Reported measurements

compound, source, magnetic order
"Nd (Fm-3m, fcc)", measured, ferromagnetic
"Eu (bcc, helicoidal)", measured, antiferromagnetic
"Sr2NiTeO6 (C2/m, powder, monoclinic double perovskite, nanocrystalline, 77 nm crystallites)", measured, antiferromagnetic
"Cu0.8Co0.2Fe1.2Al0.8O4 (Fd-3m, polycrystal, spinel)", measured, ferrimagnetic
"Sr2FeMoO6 (P4/mmm, double perovskite)", measured, ferrimagnetic
ErAu2, measured, antiferromagnetic
"NpC (NaCl type, below 220 K)", measured, ferromagnetic
"LaVO3 (powder, perovskite, canted, below 138 K)", measured, antiferromagnetic
Co2TiO4, measured, ferrimagnetic
EuMnO3 (orthorhombic), measured, antiferromagnetic
"HoNi2B2C (powder, 2.2 K)", measured, antiferromagnetic
"Mn3Cu0.5Ge0.5N (powder, antiperovskite, Gamma5g spin structure, 15 K)", measured, antiferromagnetic
"Fe2O3 (α, hematite, canted, weak ferromagnet)", measured, antiferromagnetic
Sc0.76In0.24 (ordered alloy near Sc3In; only 23.8-24.2 at.% In), measured, ferromagnetic
"Li2Mn(SO4)2 (P21/c, powder, marinite)", measured, antiferromagnetic
EuRh2Ge2, measured, antiferromagnetic